Experimental results

Task: give the experimental result for Ca6Si3O12(H2O) (at 589 nm, middle principal value).
Answer: refractive index 1.661

Task: give the experimental result for PbU4O13(H2O)4 (Cmc21, at 589 nm, fourmarierite, least principal value).
Answer: refractive index 1.863

Task: give the experimental result for Nd0.1Gd0.9Al3(BO3)4 (at 589.3 nm, in the basal plane).
Answer: refractive index 1.789

Q: What refractive index has been measured for CdS (extrapolated to infinite wavelength)?
A: 2.31.

Q: What refractive index has been measured for Al2SiO4F2 (at 589 nm, topaz, blue topaz, least principal value)?
A: 1.609.

Q: What refractive index has been measured for Pb2(CO3)Cl2 (P4/mbm, at 589 nm, phosgenite, along c)?
A: 2.144.

Q: What refractive index has been measured for (PbMg0.3333Nb0.6667O3)0.65(PbTiO3)0.35 (at 633 nm, along c, 294 K)?
A: 2.591.

Task: give the experimental result for AlAs (at 633 nm).
Answer: refractive index 3.11